Measured properties

| composition | density [g/cm³], measured |
|---|---|
| Mg2CaCl6(H2O)12 (R-3, tachyhydrite) | 1.673 |
| LiAlB2O5 (C2/c, powder, X-ray density) | 2.229 |
| Al2(SiO4)O (α) | 3.61 |
| Ni0.8299Mn0.1701 (polycrystal, 293 K) | 8.55 |
| TlBiTe2 | 8.06 |
| Mo (Im-3m, polycrystal, bcc) | 10.154 |
| KB6 (cubic) | 2.28 |
| Mn5O8 (293 K) | 4.85 |
| Al2O3 (sapphire, 4.2 K) | 4 |
| Na56(AlO2)56(SiO2)136(H2O)250 (zeolite Y, hydrated zeolite) | 1.92 |
| Nd2Se3 (cubic) | 6.67 |
| Pd17Se15 (palladseite, cubic) | 8.33 |
| CaHPO4 (P-1, triclinic) | 2.9 |
| PbCO3 (cerussite, 299 K) | 6.581 |
| Zn (hcp, 293 K) | 7.136 |
| Se (native selenium, trigonal) | 4.8 |
| FeS (P-62c, troilite) | 4.8 |
| TiO2 (P42/mnm, rutile, synthetic) | 4.25 |
| BeO (bromellite, theoretical, from X-ray diffraction, 298 K) | 3.008 |
| Co3Se4 (bornhardtite (spinel group)) | 6.17 |
| Y (α, hcp) | 4.469 |
| Al2O3 (R-3c, corundum, ruby, about 0.05 wt% Cr2O3) | 3.98 |
| Ba(Eu0.5Ta0.5)O3 (perovskite-type) | 7.591 |
| SiC (P63mc, 6H, 300 K) | 3.24 |